| compound | unit cell, measured |
|---|---|
| Mg(NH3)6(ClO4)2 (Fm-3m, K2PtCl6 type) | a = 11.53 Å |
| Ti3Al (P63/mmc, α2, D0_19, at 25 at.% Al) | a = 5.765 Å, c = 4.625 Å |
| NaWO3 (cubic perovskite) | a = 3.862 Å |
| Cu2(OH)3Br (II) | a = 5.64 Å, b = 6.14 Å, c = 6.06 Å |
| BeCl2(NH3)4 (orthorhombic cell) | a = 6.78 Å, b = 11.06 Å, c = 8.74 Å |
| Ti3O5 (gamma, V3O5 type) | a = 10.115 Å, b = 5.074 Å, c = 7.182 Å |
| Gd3Al5O12 (Ia-3d, garnet) | a = 12.113 Å |
| Mg3Si4O10(OH)2 (talc, monoclinic) | a = 5.28 Å, b = 9.15 Å, c = 18.9 Å |
| SnS2 (P-3m1, C6 (CdI2 type)) | a = 3.66 Å |
| Mg2Tm (P63/mmc, MgZn2 type) | a = 5.97 Å |
| Mn (Fm-3m, γ, fcc) | a = 3.863 Å |
| Cu0.34Au0.21Zn0.45 (Fm-3m, powder, L2_1, quenched, nominal composition, 298 K) | a = 6.07 Å |